La2O3 (amorphous, film, at 300 nm) by measurement -> refractive index 1.98
Al(OH)3 (at 589 nm, gibbsite) by measurement -> refractive index 1.59
FeOOH (Pnma, at 589 nm, goethite, middle principal value) by measurement -> refractive index 2.409
PbMoO4 (I41/a, at 589 nm, scheelite) by measurement -> refractive index 2.362
LiNbO3 (film, at 632.8 nm, melt-grown epitaxial film on LiTaO3, along c) by measurement -> refractive index 2.207
Al2O3 (at 589 nm, corundum, white sapphire, greatest principal value) by measurement -> refractive index 1.768
SbNbO4 (Pna21, at 589 nm, stibiocolumbite, natural mineral, may contain Ta, least principal value) by measurement -> refractive index 2.3977
InAs (at 3450 nm, at band gap wavelength) by measurement -> refractive index 3.52
VSi2 (P6222, at 12398 nm, C40, in the basal plane) by measurement -> refractive index 9.136
KAlSi3O8 (at 589 nm, adularia, single value) by measurement -> refractive index 1.52
(NH4)4UO2(CO3)3 (at 589 nm, least principal value) by measurement -> refractive index 1.6
Mn2SiO4 (Pnma, at 589 nm, tephroite, least principal value) by measurement -> refractive index 1.772
NaLiZrSi6O15 (at 589 nm, zektzerite, middle principal value) by measurement -> refractive index 1.584
Mg3B2(OH)6(PO4)2(H2O)6 (P-1, at 589 nm, lünebergite, middle principal value) by measurement -> refractive index 1.541
Na3Ca2(CO3)3F (at 589 nm, middle principal value) by measurement -> refractive index 1.562
Ce(NO3)3(H2O)4 (at 589 nm, middle principal value) by measurement -> refractive index 1.57
TiO2 (Pbca, at 589 nm, brookite, least principal value) by measurement -> refractive index 2.59
KAlSi3O8 (C2/m, at 589 nm, orthoclase, natural gem with ilmenite and hematite exsolutions, greatest principal value) by measurement -> refractive index 1.527
Na2ZrSi3O9(H2O)2 (at 589 nm, catapleite, monoclinic, middle principal value) by measurement -> refractive index 1.5921
AlO(OH) (at 589 nm, II, least principal value) by measurement -> refractive index 1.646
Co3(AsO4)2(H2O)8 (C2/m, at 589 nm, erythrite, middle principal value) by measurement -> refractive index 1.663
Ge (at 2000 nm) by measurement -> refractive index 4.108
Al (at 650 nm, 298 K) by measurement -> refractive index 1.24
RbCl (at 589 nm) by measurement -> refractive index 1.494
CsBr (at 30000 nm) by measurement -> refractive index 1.61
SiC (P63mc, at 671 nm, 4H, in the basal plane) by measurement -> refractive index 2.6365
SrAl(OH)F4(H2O) (at 589 nm, tikhonenkovite) by measurement -> refractive index 1.456
NaH2PO4(H2O)2 (at 535 nm, greatest principal value) by measurement -> refractive index 1.4843
BaPt(CN)4(H2O)4 (at 589 nm, least principal value) by measurement -> refractive index 1.666
SiC (at 694 nm) by measurement -> refractive index 2.68
FeTa2O6 (at 589 nm, tapiolite, greatest principal value) by measurement -> refractive index 2.42
CaNdAl3O7 (P-421m, at 589 nm, melilite type, along c) by measurement -> refractive index 1.753